| Material | E_g (eV) |
|---|---|
| trizinc diphosphide (Zn₃P₂) | 1.5 |
| zinc manganite (ZnMn₂O₄) | 1.7 |
| zinc telluride (ZnTe) | 2.26 |
| Zn0.5Mg0.5Ga2O4 | 4.75 |